Measured properties

[measured] Y3Al5O12 (garnet, about 1% Nd-doped): refractive index = 1.82
[measured] NH4H2PO4 (at 486.1 nm, tetragonal, along c): refractive index = 1.4847
[measured] LaF3 (film, at 550 nm, wavelength approximate): refractive index = 1.65
[measured] NaOH(H2O)2 (at 589 nm, least principal value): refractive index = 1.435
[measured] Ca3Al2SiO8 (at 589 nm, greatest principal value): refractive index = 1.685
[measured] SrTiO3 (cubic perovskite, n0): refractive index = 2.38
[measured] ZrSiO4 (at 589 nm, zircon, approximate, along c): refractive index = 1.968
[measured] KTa0.62Nb0.38O3 (at 546 nm, tetragonal ferroelectric (4mm), composition inferred from Curie point of 28 C, in the basal plane, 295 K): refractive index = 2.3
[measured] GaP (polycrystal, at 620 nm, Se- or Te-doped, n~1e18 cm-3, 300 K): refractive index = 3.33
[measured] Ca2Mg5Si8O22(OH)2 (at 589 nm, tremolite, single value): refractive index = 1.61
[measured] PbS: refractive index = 3.91
[measured] Fe2O3 (R-3c, α (hematite), geometric mean of ordinary (twice) and extraordinary indices): refractive index = 3.054
[measured] CaCO3 (at 589 nm, vaterite, greatest principal value): refractive index = 1.645
[measured] TiO2 (P42/mnm, at 618 nm, rutile): refractive index = 2.584
[measured] Nd2O3 (at 589 nm): refractive index = 2
[measured] ZnS (at 4000 nm): refractive index = 2.2527
[measured] (NH4)2SO4 (visible region): refractive index = 1.52
[measured] NaF (Fm-3m, n infinity, electronic limit, no wavelength): refractive index = 1.32
[measured] Na2Al2Si3O10(H2O)2 (at 535 nm, natrolite, least principal value): refractive index = 1.478
[measured] Na0.2Ca0.8Al1.8Si2.2O8 (at 589 nm, low plagioclase (bytownite), least principal value): refractive index = 1.5671
[measured] Mg7Si8O22(OH)2 (Pnma, at 589 nm, anthophyllite, least principal value): refractive index = 1.593
[measured] Mg2FeO3 (at 589 nm): refractive index = 1.95
[measured] GaAs (at wavelength near the band-gap wavelength, 298 K): refractive index = 3.6
[measured] Bi (yellow light): refractive index = 1.9
[measured] Al2O3 (at 630 nm, α): refractive index = 1.76
[measured] Na5.7Al5.7Si10.3O32(H2O)12 (zeolite P, tetragonal, mean index): refractive index = 1.482
[measured] Y2O3 (Ia-3, at 589 nm, C): refractive index = 1.915
[measured] Al(OH)3 (powder, mean index, commercial hydrous alumina filler): refractive index = 1.57
[measured] YVO4 (at 808 nm, tetragonal, Nd-doped laser crystal, in the basal plane): refractive index = 1.9721
[measured] MnWO4 (P2/c, at 589 nm, huebnerite, greatest principal value): refractive index = 2.283
[measured] As2S3 (amorphous, at 3000 nm, type B glass): refractive index = 2.395
[measured] Zn3(PO4)2(H2O)4 (Pnma, at 589 nm, hopeite, middle principal value): refractive index = 1.598